According to lab measurements, LaI3 (PuBr3 type) has a melting point of 1051 K.
In the laboratory, CdBr2 (hexagonal) shows a melting point of 840 K.
According to lab measurements, FeTe2 (ε) has a melting point of 933 K.
According to lab measurements, KBF4 (II) has a melting point of 843 K.
According to lab measurements, ThS (average value) has a melting point of 2698 K.
According to lab measurements, NH4N3 (solid) has a melting point of 433 K.
In the laboratory, Zr5Si4 shows a melting point of 2583 K.
According to lab measurements, Sr(PO3)2 (congruent) has a melting point of 1255 K.
According to lab measurements, K2SO4 (hexagonal) has a melting point of 1342 K.
In the laboratory, SnBr4 shows a melting point of 304.2 K.
According to lab measurements, Pu (Im-3m, ε) has a melting point of 913 K.
According to lab measurements, Pb (IPTS-68 scale) has a melting point of 600.65 K.
In the laboratory, Er (α) shows a melting point of 1802 K.
In the laboratory, NH4SCN shows a melting point of 423 K.
In the laboratory, Ti (Im-3m, bcc) shows a melting point of 1958 K.
According to lab measurements, Si (cubic) has a melting point of 1680 K.
In the laboratory, P4 (P4) shows a melting point of 317 K.
According to lab measurements, CsMgCl3 has a melting point of 883 K.
According to lab measurements, NbI4 has a melting point of 776.15 K.
In the laboratory, CdS (P63mc, wurtzite) shows a melting point of 1748 K.
In the laboratory, Mo shows a melting point of 2896 K.
According to lab measurements, VBe2 (P63/mmc, C14 Laves) has a melting point of 2073 K.
In the laboratory, NiO (Fm-3m, NaCl type) shows a melting point of 2233 K.
According to lab measurements, ErBr3 has a melting point of 1196 K.